Reported measurements

| compound | bulk modulus [GPa], measured |
|---|---|
| ErH3 (hexagonal (hcp metal sublattice), pressure derivative fixed at 4) | 70 |
| U (polycrystal, alpha, gamma extruded, 298 K) | 116 |